LiNO3 (293 K) | lab-measured | density 2.4 g/cm³
Na2HAsO4(H2O)7 | lab-measured | density 1.9 g/cm³